Experimental results

YBa2Cu3O7 (nominal parent formula) by measurement -> superconducting temperature 92 K
Tl2Ba2CuO6 (I4/mmm, Tl2201) by measurement -> superconducting temperature 80 K
Tl0.55Pb0.45Sr2CaCu2O7 (ceramic, 1212, zero resistance) by measurement -> superconducting temperature 70 K
Sc2Fe3Si5 (tP40) by measurement -> superconducting temperature 4.52 K
Hg0.9Mo0.1Ba2CuO4.2 by measurement -> superconducting temperature 68 K
Os0.34W0.66 (P42/mnm, D8_b) by measurement -> superconducting temperature 3.81 K
Bi2Sr2Ca2Cu3O10 (Bi-2223, highest reported, nominal oxygen content) by measurement -> superconducting temperature 110 K
NbSe2 (monolayer, 1H) by measurement -> superconducting temperature 3 K